Reported measurements

By experiment, one obtains for YBa2Cu2.92Fe0.08O6.2 (saturation, M2 site (Cu2 planes), site average with Fe, for Cu) an ordered moment of 0.55 μB.
By experiment, one obtains for FePd3 (ordered, for Pd, 300 K) an ordered moment of 0.51 μB.
By experiment, one obtains for Tb0.75Y0.25Co3B2 (for Tb, 4.6 K) an ordered moment of 1.5 μB.
Measurements on ZnNMn3 (cubic, triangular Γ5g phase, between 140 and 183 K, for Mn) yield an ordered moment of 1.21 μB.
Measurements on MnCrF5 (for Mn, along [010]) yield an ordered moment of 3.9 μB.
Measurements on AlCr2 (for Cr) yield an ordered moment of 0.9 μB.
By experiment, one obtains for Np3As4 (for Np, 0 K) an ordered moment of 1.7 μB.
By experiment, one obtains for TbRu2Ge2 (for Tb) an ordered moment of 9.1 μB.